compound	refractive index (measured)
CdSe (P63mc, wurtzite)	2.5
C (Fd-3m, at 488 nm, diamond, 298 K)	2.4
ZrO2 (at 589 nm, baddeleyite)	2.2
KAlSi2O6 (at 589 nm, leucite, mean index)	1.5
(NH4)2SO4 (at 656 nm, least principal value, 353 K)	1.5
CaTiO3 (at 589 nm, perovskite, approximate, pure material, mean value)	2.4
CdTe (at 14000 nm, cubic)	2.7
Al2O3 (R-3c, at 4000 nm, sapphire)	1.7
AlF3 (film, coating material)	1.4
Sm2SiO4 (at 589 nm, least principal value)	1.9
Na2MgSiO4 (at 589 nm, isometric)	1.5
Pb2O(CrO4) (at 589 nm, phoenicochroite, middle principal value)	2.4
SiO2 (at 200 nm, α-quartz, along c)	1.7
PbMoO4 (at 633 nm, tetragonal, in the basal plane)	2.4
Na2Ca2Al6Si9O30(H2O)8 (at 589 nm, mesolite)	1.5
MgSO4(H2O)7 (at 589 nm, epsomite, least principal value)	1.4